Hg7InS6Cl5 has a band gap of 2.54 eV. The valence and conduction bands of Rb4CuSb2Cl12 are separated by 0.9 eV.